Experimental results

NH4B3PO6(OH)3(H2O)0.5 (triclinic) by measurement -> unit cell a = 4.367 Å, b = 9.368 Å, c = 10.827 Å
NaTaF6 (cubic, NaSbF6 type) by measurement -> unit cell a = 8.28 Å
Na2ZrSi3O9(H2O)2 (S3_6) by measurement -> unit cell a = 7.41 Å, c = 10.07 Å
LiFePO4 (powder, olivine, undoped, carbon-coated) by measurement -> unit cell a = 10.322 Å, b = 6.002 Å, c = 4.695 Å
NH4Br (cF8) by measurement -> unit cell a = 6.9 Å
Cu0.5Pb1.75SiSe4 (cubic) by measurement -> unit cell a = 14.345 Å
TlBH4 (Fm-3m, NaCl type) by measurement -> unit cell a = 6.882 Å
PrMnO3 (orthorhombic perovskite (GdFeO3 type)) by measurement -> unit cell b = 5.787 Å, c = 7.575 Å